[experimental] La (orientation average, 200 K): Seebeck coefficient = 0.7 μV/K
[experimental] PrFe4P12 (Im-3, filled skutterudite, 5 K): Seebeck coefficient = -130 μV/K
[experimental] Bi: Seebeck coefficient = -70 μV/K
[experimental] Mg: Seebeck coefficient = -1.2 μV/K
[experimental] Yb2Pd3Ge5 (Ibam, polycrystal, U2Co3Si5 type, nearly constant over whole measured temperature range): Seebeck coefficient = -1.07 μV/K
[experimental] Pb0.98Na0.02Te (1.2e+20 carriers per cm³, p-type, 298 K): Seebeck coefficient = 74 μV/K
[experimental] YGe: Seebeck coefficient = 0.7 μV/K
[experimental] CoSb3 (Im-3, 4.4e+18 carriers per cm³, skutterudite, p-type, 298 K): Seebeck coefficient = 138 μV/K
[experimental] CdSb (3e+15 carriers per cm³, undoped, Czochralski-grown): Seebeck coefficient = 900 μV/K
[experimental] CoNi2S4 (Fd-3m, spinel, 298 K): Seebeck coefficient = -1.8 μV/K
[experimental] Cr11Ge19 (80 K): Seebeck coefficient = 10 μV/K
[experimental] Au (573.1 K): Seebeck coefficient = 2.9 μV/K
[experimental] ZnCr2Se4 (Fd-3m, 3.3e+15 carriers per cm³, spinel, doped with 0.4 at% In, not annealed, 298 K): Seebeck coefficient = 600 μV/K
[experimental] PbTe0.847Se0.15I0.003 (Fm-3m, 1.5e+19 carriers per cm³, rock-salt, n-type, iodine-doped, 298 K): Seebeck coefficient = -117 μV/K
[experimental] LaB6 (ceramic, sintered, 298 K): Seebeck coefficient = -5 μV/K
[experimental] CuAlO2 (film, 2.8e+17 carriers per cm³, p-type, DC sputtered, 30 min oxygen anneal, 298 K): Seebeck coefficient = 120 μV/K
[experimental] Ag (1073 K): Seebeck coefficient = 8.3 μV/K
[experimental] Cu0.99004Pt0.00996 (273 K): Seebeck coefficient = -0.8 μV/K
[experimental] InAs (7.4e+16 carriers per cm³, n-type, 120 K): Seebeck coefficient = -95 μV/K
[experimental] CoSb3 (2.4e+18 carriers per cm³, skutterudite, Ni-doped, n-type, 298 K): Seebeck coefficient = -280 μV/K
[experimental] In (100 K): Seebeck coefficient = 0.56 μV/K
[experimental] Ni (273 K): Seebeck coefficient = -16.8 μV/K
[experimental] SnSe (polycrystal, 7.8e+18 carriers per cm³, n-type, 3% Sb-doped, sintered nanostructured, 300 K): Seebeck coefficient = -198.5 μV/K
[experimental] Nb (273 K): Seebeck coefficient = -0.5 μV/K